formula	longitudinal speed of sound (measured) [m/s]
LiNbO3 (piezoelectric thickness mode, along c)	7320
SiO2 (quartz, piezoelectric transducer plate)	5740
Pb (bulk material)	1960
Ge (along [110], 298 K)	5400
Sm0.75Y0.25S (Fm-3m, polycrystal, NaCl type)	3450
Fe3O4 (Fd-3m, magnetite, inverse spinel, isotropic aggregate average from single-crystal constants)	7160
Na0.5K0.5NbO3 (ceramic, poled ceramic, along poling axis, constant D (piezoelectrically stiffened), along c, 298 K)	6940
Ho (P63/mmc, hcp)	3000
Al (along [111])	6500
Zn4Si2O7(OH)2(H2O) (hemimorphite, near b-c plane; along = direction cosines, along [-0.01,-0.010,1.000], 298 K)	5870
LiGaO2 (mm2, piezoelectrically stiffened, thickness-extensional mode, along c)	6260
CaCO3 (R-3c, calcite, average over directions)	6700
LiTaO3 (along c)	6340
Pb (rolled)	2160
Si (Fd-3m, diamond, along [100], 298 K)	8400
SiO2 (amorphous, fused quartz)	5970
Ti (hexagonal, in the basal plane)	6000
NH4H2PO4 (X cut, along a, 293 K)	6250
V (Im-3m, bcc)	6000
Zn4Si2O7(OH)2(H2O) (hemimorphite, near a-c plane; along = direction cosines, along [0.817,-0.008,-0.576], 298 K)	5640
Cu0.7Zn0.3 (brass, 70 Cu 30 Zn)	4700
Ti2AlN (211 MAX phase)	8700